Q: What unit cell has been measured for BaTiO3 (E2_1 (perovskite type), listed as cubic)?
A: a = 3.98 Å.

Task: give the experimental result for Eu2Si2O7 (powder, orthorhombic P212121).
Answer: unit cell a = 5.374 Å, b = 12.82 Å, c = 8.65 Å

Q: What unit cell has been measured for Mn2O3 (γ, tetragonal spinel, pseudocubic spinel cell, 298 K)?
A: a = 8.1 Å, c = 9.4 Å.

Q: What unit cell has been measured for SiO2 (β-cristobalite, cubic)?
A: a = 7.16 Å.

Q: What unit cell has been measured for NaHSi2O5(H2O) (grumantite)?
A: a = 15.979 Å, b = 18.25 Å, c = 7.169 Å.

Task: give the experimental result for Na2V2(PO4)3 (monoclinic).
Answer: unit cell a = 15.24 Å, b = 8.61 Å, c = 8.74 Å

Q: What unit cell has been measured for Fe7C3 (P63mc, hexagonal P6_3mc, metastable phase)?
A: a = 6.882 Å, c = 4.54 Å.

Task: give the experimental result for MnS (γ, hexagonal, 298 K).
Answer: unit cell a = 3.983 Å, c = 6.45 Å

Q: What unit cell has been measured for Tl2FeF4 (I4/mmm, K2NiF4 type)?
A: a = 4.194 Å, c = 13.91 Å.

Q: What unit cell has been measured for Fe1.8Mn0.8Ca0.4(PO4)2 (graftonite)?
A: a = 8.91 Å, b = 11.58 Å, c = 6.239 Å.

Q: What unit cell has been measured for Ca3(SiO3OH)2(H2O)2 (afwillite)?
A: a = 16.27 Å, b = 5.632 Å, c = 13.23 Å.

Q: What unit cell has been measured for FeAl(PO4)(OH)2(H2O) (childrenite)?
A: a = 10.395 Å, b = 13.394 Å, c = 6.918 Å.